Values from experiment

AlSb (F-43m, zincblende, 80 K) by measurement -> spin-orbit splitting of the valence band 0.645 eV
CdSe (from exciton series limits) by measurement -> spin-orbit splitting of the valence band 0.4327 eV
CdTe by measurement -> spin-orbit splitting of the valence band 0.9 eV
Kr (solid) by measurement -> spin-orbit splitting of the valence band 0.69 eV
GaAs (F-43m, sphalerite) by measurement -> spin-orbit splitting of the valence band 0.35 eV
Sn (alpha) by measurement -> spin-orbit splitting of the valence band 0.8 eV
Si (4.2 K) by measurement -> spin-orbit splitting of the valence band 0.044 eV
AgBr (film, from direct-exciton peak splitting) by measurement -> spin-orbit splitting of the valence band 0.54 eV